Al2TiO5 (average) by measurement -> linear thermal expansion coefficient 9.7 10⁻⁶/K
Ga2O3 (β, below room temperature, relative to room temperature, along [001]) by measurement -> linear thermal expansion coefficient 4.2 10⁻⁶/K
Ge (1000 K) by measurement -> linear thermal expansion coefficient 8.5 10⁻⁶/K
Fe (γ, 1200 K) by measurement -> linear thermal expansion coefficient 21 10⁻⁶/K
Si (high purity, 100 K) by measurement -> linear thermal expansion coefficient -0.34 10⁻⁶/K
Pb (273 to 573 K) by measurement -> linear thermal expansion coefficient 32 10⁻⁶/K
TeO2 (P41212, paratellurite, along a, 293 K) by measurement -> linear thermal expansion coefficient 18 10⁻⁶/K
ZrC (film, fcc) by measurement -> linear thermal expansion coefficient 6.9 10⁻⁶/K